Reported measurements

- GdScO3 (orthorhombic, Pnma setting): unit cell (experimental) a = 5.74 Å, b = 7.93 Å, c = 5.48 Å